Experiments find that Nb has a linear thermal expansion coefficient of 6.86 10⁻⁶/K.

Experiment gives La0.3Sr0.7Ti0.7Co0.3O3 (Pm-3m, powder, cubic perovskite, includes chemical expansion from oxygen loss, 573 to 1173 K) a linear thermal expansion coefficient of 20.7 10⁻⁶/K.

Experiment gives MgSiO3 (clinoenstatite, mean coefficient) a linear thermal expansion coefficient of 8.2 10⁻⁶/K.

Experiments find that MgO (along a, 273 to 1273 K) has a linear thermal expansion coefficient of 13.5 10⁻⁶/K.

Experiments find that HgTe (F-43m, zinc blende, 77 to 300 K) has a linear thermal expansion coefficient of 4 10⁻⁶/K.

Experiment gives GaN (P63mc, wurtzite, approximate, along c, 300 K) a linear thermal expansion coefficient of 4 10⁻⁶/K.

Experiments find that Rh (273 to 313 K) has a linear thermal expansion coefficient of 8.41 10⁻⁶/K.

Experiments find that Mg(OH)2 (along a) has a linear thermal expansion coefficient of 11 10⁻⁶/K.

Experiment gives U (293 to 373 K) a linear thermal expansion coefficient of 14.6 10⁻⁶/K.

Experiment gives Sb (mean linear, 273 to 373 K) a linear thermal expansion coefficient of 10.8 10⁻⁶/K.

Experiments find that EuB6 (293 to 1273 K) has a linear thermal expansion coefficient of 7.4 10⁻⁶/K.

Experiment gives CoCrFeMnNi (fcc, 300 K) a linear thermal expansion coefficient of 15 10⁻⁶/K.